Values from experiment

Ni (enthalpy of atomization) was studied experimentally, and its cohesive energy equals 429.7 kJ/mol.
As measured, Ru (standard enthalpy of atomisation, 298 K) is found to have a cohesive energy of 651 kJ/mol.